Experimental results

Measurements on PbTiO3 yield a ferroelectric Curie temperature of 480 °C.

Measurements on Pb0.952Ba0.024Sr0.024(Sc0.08Mg0.0567Ni0.0567Nb0.3066Zr0.13Ti0.37)O3 (perovskite, morphotropic phase boundary composition) yield a ferroelectric Curie temperature of 153 °C.